Reported measurements

When GaP (acceptor, Fe3+/Fe2+ transition, photoionization onset, for Fe) is measured, the defect level above the valence band is 0.7 eV.
When Si (labelled A (hole trap), implanted impurity, for Cu) is measured, the defect level above the valence band is 0.21 eV.
When Si (hole trap, p-type, irradiated, for interstitial carbon-interstitial oxygen pair) is measured, the defect level above the valence band is 0.36 eV.
When InP (deep acceptor, for Fe) is measured, the defect level above the valence band is 0.7 eV.
Researchers measured Ge (acceptor, for Cu) and found that its defect level above the valence band is 0.042 eV.
Researchers measured SiC (F-43m, 3C, acceptor, for Ga) and found that its defect level above the valence band is 0.34 eV.
Researchers measured GaAs (double acceptor, -/-- transition, for Ga antisite) and found that its defect level above the valence band is 0.23 eV.
Researchers measured GaAs (double donor, upper of two levels, for EL2 defect (As antisite complex)) and found that its defect level above the valence band is 0.75 eV.
Researchers measured SiC (P63mc, film, 6H, acceptor, shallow boron, for B) and found that its defect level above the valence band is 0.35 eV.
Researchers measured Si (donor, interstitial-substitutional pair, activation energy, for VAu pair (vanadium-gold)) and found that its defect level above the valence band is 0.42 eV.
Researchers measured GaAs (acceptor, substitutional, for Au) and found that its defect level above the valence band is 0.4 eV.
When ZnSe (acceptor, for Sb) is measured, the defect level above the valence band is 0.7 eV.